{"formula": "NbN (hexagonal)", "source": "experimental", "density [g/cm³]": 8.4}
{"formula": "SrTiO3 (perovskite, from unit-cell volume)", "source": "experimental", "density [g/cm³]": 5.1}
{"formula": "Be2(OH)(BO3) (hambergite)", "source": "experimental", "density [g/cm³]": 2.4}
{"formula": "Na8Eu2(Ge2S6)2 (monoclinic, calculated from X-ray cell)", "source": "experimental", "density [g/cm³]": 3.2}
{"formula": "Li2Sr6CdSn4S16 (cubic, calculated from X-ray cell)", "source": "experimental", "density [g/cm³]": 3.8}
{"formula": "Cr2S3 (292 K)", "source": "experimental", "density [g/cm³]": 3.8}
{"formula": "CuFeS2 (chalcopyrite, approximate, natural mineral)", "source": "experimental", "density [g/cm³]": 4.2}
{"formula": "Fe2O3", "source": "experimental", "density [g/cm³]": 5.1}
{"formula": "Co2Si (Pnma, orthorhombic)", "source": "experimental", "density [g/cm³]": 7.4}
{"formula": "Lu0.3Gd0.7AlO3 (Ce-doped)", "source": "experimental", "density [g/cm³]": 7.9}
{"formula": "Sb2S3 (Pnma, stibnite, calculated from X-ray cell)", "source": "experimental", "density [g/cm³]": 4.6}
{"formula": "PbU7O22(H2O)12 (vandendriesscheite, measured specific gravity)", "source": "experimental", "density [g/cm³]": 5.5}
{"formula": "ZnGeP2", "source": "experimental", "density [g/cm³]": 4.2}
{"formula": "AmBr3 (Cmcm, PuBr3 type)", "source": "experimental", "density [g/cm³]": 6.8}
{"formula": "Tl2OF2 (Pm-3m, cubic perovskite)", "source": "experimental", "density [g/cm³]": 7.9}
{"formula": "ZnS (α, cubic, 293 K)", "source": "experimental", "density [g/cm³]": 4.1}
{"formula": "Sr3MgNb2O9 (perovskite, theoretical density from lattice constants)", "source": "experimental", "density [g/cm³]": 5.4}
{"formula": "WC (hexagonal, theoretical (fully dense))", "source": "experimental", "density [g/cm³]": 16}
{"formula": "Al7.9Si1.1N8.1O1.9 (27R, calculated from lattice parameters)", "source": "experimental", "density [g/cm³]": 3.3}
{"formula": "B2O3 (amorphous, commercial glass, from specific gravity)", "source": "experimental", "density [g/cm³]": 1.8}
{"formula": "AgDySe2 (tetragonal, AgYbS2 type)", "source": "experimental", "density [g/cm³]": 7.3}
{"formula": "Os (given as specific gravity)", "source": "experimental", "density [g/cm³]": 23}
{"formula": "BiNb5O14", "source": "experimental", "density [g/cm³]": 4.9}
{"formula": "LiAlB14 (Imma, orthorhombic, 300 K)", "source": "experimental", "density [g/cm³]": 2.5}